Reported measurements

compound & method & defect level below the conduction band [eV] \\
\hline
ZnO (donor, interstitial, for Zn) & experiment & 0.05 \\
MgO (donor, Fe2+/Fe3+ on Mg site, for Fe) & experiment & 3.3 \\
CdTe (donor, Te site, for Cl) & experiment & 0.014 \\
Ge (donor or acceptor, type undetermined, for Co) & experiment & 0.31 \\
Ge (acceptor, substitutional, 2-/3- transition, for Cu) & experiment & 0.26 \\
CdTe (donor on Cd site, for Al) & experiment & 0.014 \\
C (Fd-3m, diamond, donor, approximate, for N) & experiment & 1.7 \\
Y3Al2Ga3O12 (electron trap depth, Cr3+, Ce3+ codoped, for Cr) & experiment & 0.81 \\
Si (deeper electron trap E(260), for Ti-H complex) & experiment & 0.57 \\
Si (neutral divacancy, for divacancy) & experiment & 0.39 \\
Si (singly negative charge state, n-type epitaxial, for divacancy) & experiment & 0.41 \\
Si (donor, interstitial, tentative assignment, for Ir) & experiment & 0.16 \\
Si (n-type, for Au) & experiment & 0.54 \\
GaP (acceptor, substitutional, for Ti, 77 to 350 K) & experiment & 0.5 \\
Si (for vacancy-phosphorus pair (E-center)) & experiment & 0.47 \\
GaAs (deep acceptor, for Cr) & experiment & 0.76 \\